{"formula": "Na2Al2Si3O10(H2O)2 (natrolite, 298 K)", "source": "measured", "formation enthalpy [kJ/mol]": -5728}
{"formula": "TiCl3 (298 K)", "source": "measured", "formation enthalpy [kJ/mol]": -699.3}
{"formula": "BaCl2 (Pnma, C23, 298 K)", "source": "measured", "formation enthalpy [kJ/mol]": -859.8}
{"formula": "Ca3(PO4)2 (whitlockite, 298 K)", "source": "measured", "formation enthalpy [kJ/mol]": -4120.8}
{"formula": "Mn(OH)2 (298 K)", "source": "measured", "formation enthalpy [kJ/mol]": -698.7}
{"formula": "TiC", "source": "measured", "formation enthalpy [kJ/mol]": -184}
{"formula": "AuF3 (298 K)", "source": "measured", "formation enthalpy [kJ/mol]": -365.4}
{"formula": "Al2(SO4)3(H2O)6 (298 K)", "source": "measured", "formation enthalpy [kJ/mol]": -5311.7}
{"formula": "PbWO4 (tetragonal)", "source": "measured", "formation enthalpy [kJ/mol]": -1121}
{"formula": "KOH (298 K)", "source": "measured", "formation enthalpy [kJ/mol]": -424.8}
{"formula": "ZnSO4(H2O)7 (orthorhombic)", "source": "measured", "formation enthalpy [kJ/mol]": -3077}
{"formula": "Ag2O3", "source": "measured", "formation enthalpy [kJ/mol]": 34}
{"formula": "(NH4)2ReCl6", "source": "measured", "formation enthalpy [kJ/mol]": -1036}
{"formula": "FeCl3 (298 K)", "source": "measured", "formation enthalpy [kJ/mol]": -403.34}
{"formula": "Re2O7 (298 K)", "source": "measured", "formation enthalpy [kJ/mol]": -1243}
{"formula": "AlPO4 (hexagonal, 298 K)", "source": "measured", "formation enthalpy [kJ/mol]": -1733}
{"formula": "Pd2F6 (298.15 K)", "source": "measured", "formation enthalpy [kJ/mol]": -967.4}
{"formula": "ZnF2 (P42/mnm, rutile, 298 K)", "source": "measured", "formation enthalpy [kJ/mol]": -736.4}
{"formula": "KIO4 (298 K)", "source": "measured", "formation enthalpy [kJ/mol]": -467.23}
{"formula": "S (β (monoclinic), relative to rhombic sulphur, 298 K)", "source": "measured", "formation enthalpy [kJ/mol]": 0.33}
{"formula": "VCl2 (hexagonal)", "source": "measured", "formation enthalpy [kJ/mol]": -443}
{"formula": "Sm(NO3)3(H2O)6 (hexahydrate)", "source": "measured", "formation enthalpy [kJ/mol]": -3065}
{"formula": "Nd2(SeO3)3 (298.15 K)", "source": "measured", "formation enthalpy [kJ/mol]": -2848.2}
{"formula": "MgCO3 (magnesite, 298 K)", "source": "measured", "formation enthalpy [kJ/mol]": -1113.3}
{"formula": "HgI2 (red, 298.15 K)", "source": "measured", "formation enthalpy [kJ/mol]": -105}
{"formula": "MnAs (298.15 K)", "source": "measured", "formation enthalpy [kJ/mol]": -59}
{"formula": "UO2SO4(H2O)3 (298 K)", "source": "measured", "formation enthalpy [kJ/mol]": -2789.9}
{"formula": "IBr (298 K)", "source": "measured", "formation enthalpy [kJ/mol]": -10.5}
{"formula": "CeCl3(H2O)7", "source": "measured", "formation enthalpy [kJ/mol]": -3174}
{"formula": "Rb2O (cubic, 298 K)", "source": "measured", "formation enthalpy [kJ/mol]": -337}
{"formula": "LiTaO3 (hexagonal, 298 K)", "source": "measured", "formation enthalpy [kJ/mol]": -1419.2}
{"formula": "Mo2S3 (monoclinic, 298 K)", "source": "measured", "formation enthalpy [kJ/mol]": -406.7}